As measured, NH4Br (at 589.3 nm, cubic, 298 K) is found to have a refractive index of 1.7.
As measured, Bi5Fe3O9(TeO3)(TeO4)2(H2O)9 (at 589 nm, yecoraite, along c) is found to have a refractive index of 1.8.